Experiment gives Ca10Mg2Al4(SiO4)5(Si2O7)2(OH)4 (vesuvianite, 298 K) an elastic constant C44 of 55.8 GPa.

Experiment gives Mg (adiabatic, 298 K) an elastic constant C44 of 16.42 GPa.

Experiments find that K (Im-3m, bcc, 298 K) has an elastic constant C44 of 1.9 GPa.

Experiment gives Mg1.84Fe0.16SiO4 (olivine, 298 K) an elastic constant C44 of 66.7 GPa.

Experiments find that Ta (300 K) has an elastic constant C44 of 82.49 GPa.

Experiments find that Zn (hexagonal, 670 K) has an elastic constant C44 of 26.67 GPa.

Experiment gives GaSb (298 K) an elastic constant C44 of 43.16 GPa.

Experiments find that H2O (hexagonal ice) has an elastic constant C44 of 3.2 GPa.

Experiment gives PbS (300 K) an elastic constant C44 of 24.8 GPa.

Experiment gives BaF2 (adiabatic, 300 K) an elastic constant C44 of 25.4 GPa.

Experiments find that Fe (298 K) has an elastic constant C44 of 110.9 GPa.

Experiment gives ZnS (cubic, 298 K) an elastic constant C44 of 41.2 GPa.

Experiment gives SrO (Fm-3m, NaCl type, 298 K) an elastic constant C44 of 56 GPa.

Experiments find that W (cubic, 2073 K) has an elastic constant C44 of 135.6 GPa.

Experiment gives Co (α, hcp, lowest temperature with data) an elastic constant C44 of 82.4 GPa.

Experiment gives KI (Fm-3m, rocksalt) an elastic constant C44 of 3.69 GPa.

Experiments find that RbCl (Fm-3m, rocksalt) has an elastic constant C44 of 4.6 GPa.

Experiment gives PbS an elastic constant C44 of 17 GPa.

Experiments find that Nb (300 K) has an elastic constant C44 of 28.7 GPa.

Experiment gives Si an elastic constant C44 of 83.1 GPa.

Experiment gives ZnSe an elastic constant C44 of 44.05 GPa.

Experiment gives U (alpha, 293 K) an elastic constant C44 of 124.79 GPa.

Experiments find that Cu (Fm-3m, fcc) has an elastic constant C44 of 75.3 GPa.

Experiment gives Be (hexagonal, 75 K) an elastic constant C44 of 166.2 GPa.